Experimental results

formula	heat of fusion (lab-measured) [kJ/mol]
MoF6	4.1
As2Te3	47
TiBr4 (cubic)	13
K2Cr2O7 (β)	37